Reported measurements

K0.475Na0.475Li0.05Nb0.95Sb0.05O3 (ceramic, perovskite, 298 K) | measured | static permittivity 1290
BaTiO3 (ceramic, at 1 kHz, pressed and sintered, unimodal powder) | measured | static permittivity 2370
ZrSiO4 (tetragonal) | measured | static permittivity 12
NaI (Fm-3m, NaCl type) | measured | static permittivity 7.3
Ce2Ti2O7 (film, pseudo-pyrochlore, at 1 MHz, vacuum-annealed film in Pt/film/Pt capacitor) | measured | static permittivity 49
CdSe (unclamped, at 10 kHz, along c, 298 K) | measured | static permittivity 11
SiO2 (amorphous, fused silica, 10 MHz to 3000 MHz, 298 K) | measured | static permittivity 3.8
AlN (P63mc, film, wurtzite, polycrystalline film on Pt, clamped by substrate, along c) | measured | static permittivity 10